formula	heat of adsorption (experimental) [kJ/mol]
Pt ((210) face, initial heat, non-calorimetric, for CO)	151